Laboratory data

As measured, Ga2O3 (C2/m, β, to α-Ga2O3 (corundum type), shock compression) is found to have a transition pressure of 16 GPa.
As measured, FeS (orthorhombic, to monoclinic, onset on compression, tetragonal starting material, 298 K) is found to have a transition pressure of 9 GPa.
As measured, LiNH2BH3 (first high-pressure phase, second transition, to unidentified high-pressure phase) is found to have a transition pressure of 13 GPa.
H2 (solid, to molecular phase H-A, first-order, 77 K) was studied experimentally, and its transition pressure equals 145 GPa.
As measured, Cu2O (Pn-3m, powder, cuprite, to hexagonal structure, approximate) is found to have a transition pressure of 10 GPa.
As measured, MnO2 (P42/mnm, rutile, to CaCl2 type) is found to have a transition pressure of 0.3 GPa.
As measured, KBr (Fm-3m, B1, to B2 structure) is found to have a transition pressure of 1.8 GPa.
PuSb (Fm-3m, NaCl type, to CsCl type, 298 K) was studied experimentally, and its transition pressure equals 18 GPa.